Reported measurements

According to lab measurements, BN (cubic, 1 kg load) has a Knoop hardness of 45 GPa.
In the laboratory, C (Fd-3m, (111) face, diamond, type I, 1 kg load, along [110], 298 K) shows a Knoop hardness of 55 GPa.